Laboratory data

Sr2TiO4 (ceramic, at 3.1 GHz) was studied experimentally, and its static permittivity equals 37.